Measured properties

In the laboratory, SO2Cl2 shows a melting point of -54.1 °C.

In the laboratory, Ag0.809In0.1425Cd0.0485 shows a melting point of 800 °C.

In the laboratory, TbI3 shows a melting point of 952 °C.

In the laboratory, Cu (cubic) shows a melting point of 1084.6 °C.

According to lab measurements, Co (99% pure) has a melting point of 1495 °C.

In the laboratory, MgS (cubic) shows a melting point of 2226 °C.

According to lab measurements, YIn (congruent) has a melting point of 1220 °C.

According to lab measurements, CsPbBr3 (congruent) has a melting point of 567 °C.

According to lab measurements, Sb2Te3 (R-3m) has a melting point of 618.5 °C.

In the laboratory, Mo shows a melting point of 2608 °C.

In the laboratory, Al6Si2O13 (ceramic, mullite) shows a melting point of 1850 °C.

According to lab measurements, AlI3 has a melting point of 180 °C.

In the laboratory, K2Ti2O5 shows a melting point of 980 °C.

According to lab measurements, Na (rounded to nearest 10 C) has a melting point of 100 °C.

According to lab measurements, Zr5Al3 (incongruent) has a melting point of 1395 °C.

In the laboratory, YCrO3 (perovskite, congruent) shows a melting point of 2290 °C.

According to lab measurements, S (monoclinic, triple point with liquid and vapour) has a melting point of 120 °C.

In the laboratory, ThSe0.9 (thorium-rich phase boundary) shows a melting point of 1800 °C.

According to lab measurements, Pb(Mg0.2333Nb0.4667Ti0.3)O3 (perovskite, approximate) has a melting point of 1296 °C.

In the laboratory, TlI shows a melting point of 442 °C.

In the laboratory, MgCl2 (hexagonal) shows a melting point of 708 °C.

In the laboratory, Na6Si8O19 (incongruent) shows a melting point of 793 °C.

According to lab measurements, CeBr3 has a melting point of 722 °C.

According to lab measurements, Ti3Al (solidus) has a melting point of 1600 °C.

In the laboratory, Bi12GeO20 shows a melting point of 930 °C.

According to lab measurements, P (white phosphorus) has a melting point of 44.2 °C.

In the laboratory, K2CrO4 shows a melting point of 973 °C.

In the laboratory, Pb6Bi2Se9 (β, NaCl-type cubic, incongruent) shows a melting point of 867 °C.

According to lab measurements, Be2C has a melting point of 2200 °C.

In the laboratory, Rb2O3 shows a melting point of 470 °C.

In the laboratory, La (approximate) shows a melting point of 920 °C.

In the laboratory, CaAl2Si2O8 (P-1, anorthite) shows a melting point of 1553 °C.